{"formula": "RbMnF4 (monoclinic, 298 K)", "source": "lab-measured", "monoclinic angle β [°]": 90}
{"formula": "Pb2B2S5 (monoclinic)", "source": "lab-measured", "monoclinic angle β [°]": 116}
{"formula": "La0.8Ba0.2Mn0.8Fe0.1Ti0.1O3 (polycrystal, monoclinic perovskite)", "source": "lab-measured", "monoclinic angle β [°]": 90}
{"formula": "Ba6Gd2Al4O15 (monoclinic)", "source": "lab-measured", "monoclinic angle β [°]": 91}